[experimental] (NH4)2Mn(SO4)2(H2O)6 (Tutton salt, monoclinic): unit cell = a = 9.29 Å
[experimental] Mg4Zn7: unit cell = a = 25.96 Å, b = 5.24 Å, c = 14.28 Å
[experimental] GdCo3H2.2: unit cell = a = 5.023 Å, c = 27.31 Å
[experimental] Bi2Sr2CuO6 (Bi2201): unit cell = c = 24.6 Å
[experimental] GdNi0.75Ga1.25 (KHg2 type): unit cell = a = 7.05 Å, b = 4.34 Å, c = 7.43 Å
[experimental] Rb9O2: unit cell = a = 8.351 Å, b = 14.023 Å, c = 11.685 Å
[experimental] Ti2CdC (P63/mmc): unit cell = a = 3.1 Å, c = 14.41 Å
[experimental] Fe (α): unit cell = a = 2.868 Å